Reported measurements

## NiAl (298 K)
Measured results
heat capacity: 11 cal/(mol K)

## Mg (298.15 K)
Measured results
heat capacity: 5.7 cal/(mol K)

## Ho (P63/mmc, hcp, 298 K)
Measured results
heat capacity: 6.8 cal/(mol K)

## CaSO4(H2O)0.5 (β, micro form, 298 K)
Measured results
heat capacity: 30 cal/(mol K)

## Ni0.4667Se0.5333 (298.15 K)
Measured results
heat capacity: 6.1 cal/(mol K)

## Zn2SiO4 (willemite, 298 K)
Measured results
heat capacity: 29 cal/(mol K)

## NiO (298 K)
Measured results
heat capacity: 11 cal/(mol K)

## LiOH (298 K)
Measured results
heat capacity: 12 cal/(mol K)

## Fe5Si3 (293 K)
Measured results
heat capacity: 48 cal/(mol K)

## P (1860s value)
Measured results
heat capacity: 5.4 cal/(mol K)

## Na2Si2O5 (SOL-A, 298 K)
Measured results
heat capacity: 37 cal/(mol K)

## NaBr (298 K)
Measured results
heat capacity: 12 cal/(mol K)

## FeSi2.33 (α, 298 K)
Measured results
heat capacity: 18 cal/(mol K)

## CsF (298 K)
Measured results
heat capacity: 12 cal/(mol K)

## SrSO4 (298.15 K)
Measured results
heat capacity: 24 cal/(mol K)

## Pr (293 K)
Measured results
heat capacity: 6.4 cal/(mol K)